Laboratory data

## V (bcc, enthalpy of atomization)
Measured results
cohesive energy: 502 kJ/mol

## Be (standard enthalpy of atomization at 298 K, 298 K)
Measured results
cohesive energy: 324 kJ/mol

## Al2O3 (atomization enthalpy at 298 K, from tabulated formation and atomization enthalpies, 298 K)
Measured results
cohesive energy: 3077 kJ/mol

## Sr (standard enthalpy of atomisation from standard state, not 0 K)
Measured results
cohesive energy: 163.6 kJ/mol

## In (standard enthalpy of atomization)
Measured results
cohesive energy: 244 kJ/mol

## Cs (heat of atomisation)
Measured results
cohesive energy: 79 kJ/mol

## Xe (solid)
Measured results
cohesive energy: 16 kJ/mol

## Nb (standard enthalpy of atomisation)
Measured results
cohesive energy: 721.3 kJ/mol

## Zn (hcp, enthalpy of formation of monatomic gas)
Measured results
cohesive energy: 129.3 kJ/mol

## InAs (F-43m, zincblende, heat of atomization at 298 K, from thermochemical data, 298 K)
Measured results
cohesive energy: 600 kJ/mol

## Ru (heat of atomization)
Measured results
cohesive energy: 642.7 kJ/mol

## Sr (atomisation enthalpy at 298 K, 298 K)
Measured results
cohesive energy: 164 kJ/mol

## Sr (Fm-3m, fcc, standard enthalpy of atomisation)
Measured results
cohesive energy: 163.6 kJ/mol

## Th (enthalpy of atomisation at 298 K, not 0 K, 298 K)
Measured results
cohesive energy: 575.3 kJ/mol

## Co (standard enthalpy of atomization)
Measured results
cohesive energy: 426 kJ/mol

## Te (0 K)
Measured results
cohesive energy: 215 kJ/mol

## Mn (cubic, atomization enthalpy at 298 K, 298 K)
Measured results
cohesive energy: 279.2 kJ/mol

## Mg (hcp)
Measured results
cohesive energy: 147.7 kJ/mol

## Zr (standard enthalpy of atomisation)
Measured results
cohesive energy: 610 kJ/mol

## Li (enthalpy of atomisation at 298.15 K, 298.15 K)
Measured results
cohesive energy: 159.4 kJ/mol

## Ce (enthalpy of atomization)
Measured results
cohesive energy: 398 kJ/mol

## Os (P63/mmc, hcp, enthalpy of atomisation at 298 K, 298.15 K)
Measured results
cohesive energy: 791 kJ/mol

## Ca (enthalpy of atomization at 298 K, 298 K)
Measured results
cohesive energy: 177 kJ/mol

## Ca (standard enthalpy of atomization)
Measured results
cohesive energy: 177.8 kJ/mol

## C (P63/mmc, graphite, enthalpy of sublimation)
Measured results
cohesive energy: 715 kJ/mol

## Ho (enthalpy of atomisation at 298.15 K, 298.15 K)
Measured results
cohesive energy: 300.8 kJ/mol

## C (standard enthalpy of atomization)
Measured results
cohesive energy: 716.7 kJ/mol

## Ni (enthalpy of atomisation)
Measured results
cohesive energy: 430.1 kJ/mol

## Pt (enthalpy of atomisation at 298.15 K, 298 K)
Measured results
cohesive energy: 564.5 kJ/mol

## B (atomization enthalpy at 298 K, 298 K)
Measured results
cohesive energy: 561 kJ/mol

## Na (atomisation enthalpy from standard state)
Measured results
cohesive energy: 108.2 kJ/mol

## Ce (sublimation enthalpy at 298 K, 298 K)
Measured results
cohesive energy: 419 kJ/mol